Experimental results

- Nd: Néel temperature (experimental) -253 °C
- Fe2O3 (α (haematite)): Néel temperature (experimental) 675 °C
- FeS1.14 (pyrrhotite, approximate; transition to paramagnetic state): Néel temperature (experimental) 300 °C
- Fe2O3 (hematite (α), canted antiferromagnet, printed as Curie point): Néel temperature (experimental) 675 °C
- Fe2O3 (R-3c, hematite, approximate, parasitic ferromagnetism): Néel temperature (experimental) 680 °C
- Ni3B7O13I (boracite, antiferromagnetic between -209 and -153 C, weakly ferromagnetic below): Néel temperature (experimental) -153 °C
- FeO(OH) (Pnma, goethite (α)): Néel temperature (experimental) 120 °C
- BiFeO3: Néel temperature (experimental) 340 °C
- Fe9S10 (pyrrhotite, hexagonal): Néel temperature (experimental) 290 °C
- MnS (Fm-3m, alabandite (α-MnS, halite type)): Néel temperature (experimental) -121 °C
- Fe2O3 (hematite (α)): Néel temperature (experimental) 675 °C
- AgF2 (predominantly antiferromagnetic below this): Néel temperature (experimental) -110 °C
- Fe2O3 (hematite, canted antiferromagnet, listed as Curie point): Néel temperature (experimental) 675 °C
- FeTiO3 (ilmenite): Néel temperature (experimental) -218 °C
- Cr2O3 (R-3c, α, approximate value): Néel temperature (experimental) 40 °C
- Fe2O3 (hematite (α), spin-canted antiferromagnet; given as Curie point of weak ferromagnetism): Néel temperature (experimental) 675 °C
- BiFeO3 (R3c, rhombohedrally distorted perovskite, approximate, G-type): Néel temperature (experimental) 370 °C
- FeCO3 (siderite): Néel temperature (experimental) -238 °C
- NiS (hexagonal, approximate, at nonmetal-metal transition, on heating): Néel temperature (experimental) -9 °C